{"formula": "Cr", "source": "measured", "work function [eV]": 4.32}
{"formula": "Mo (average of widely scattered measurements)", "source": "measured", "work function [eV]": 4.28}